Reported measurements

compound	Schottky barrier for electrons (experimental) [eV]
Si (n-type, with VSi2)	0.55
Si (n-type, with Ni2Si)	0.66
TiO2 (film, approximate, after annealing at 250 C in air, with Au)	0.9
SiO2 (amorphous, typical value, with Ni)	3.7
Ge (effective barrier, lowered by dopant implantation after germanide and drive-in anneal, with NiGe)	0.1
ZnO (n-type ZnO on Si, ideality factor 2.15, interface states present, with Au, 298 K)	0.61
ZnO (organic solvent, toluene and DMSO treated, ideality factor 1.8, with Pd)	0.7
SiC (P63mc, 6H, n-type, unannealed epitaxial contact, with Ti)	0.79
GaN (n-type, W2B5-based contact, barrier depends on annealing up to 200 C, with W2B5)	0.65
Si (approximate, with CoSi2)	0.63
In0.53Ga0.47As (with Nb)	0.08
ZnSe (n-type; average where reported values spread, with Ag, 300 K)	1.21
ZnO (O-polar face, with Ag)	0.77
ZnO (vacuum-cleaved surface, with Ag, 298 K)	0.68
GaAs (Ge/Co/GaAs contact annealed at 325 C, epitaxial Co2GaAs at interface, with Co2GaAs)	0.73
Si (n-type Si, about 0.5 ohm cm, with Au)	0.82